Laboratory data

Ba(NO2)2(H2O) (constant electric field) | experimental | elastic constant C13 17.8 GPa
SiO2 (α-quartz) | experimental | elastic constant C13 12.4 GPa